InP (at 619.9 nm, 245 K) | experimental | refractive index 3.4981
K0.018Na0.167Ca0.815Al1.815Si2.185O8 (at 589 nm, plagioclase, natural, unheated, greatest principal value) | experimental | refractive index 1.5772
Al2O3 (R-3c, corundum, mean over polarisations) | experimental | refractive index 1.76
Ca1.996Mn0.012Mg0.012Al2.001Fe0.990Ti0.004Si2.984O12(OH) (at 589 nm, epidote, natural, least principal value) | experimental | refractive index 1.741
Bi2O3 (film, at 550 nm, reactively sputtered) | experimental | refractive index 2.45
Na2H2P2O7(H2O)6 (at 589 nm, monoclinic, middle principal value) | experimental | refractive index 1.4645
MgAl2O4 (at 546.07 nm, spinel) | experimental | refractive index 1.719
BaFe4(OH)5(AsO4)3(H2O)5 (at 589 nm, middle principal value) | experimental | refractive index 1.728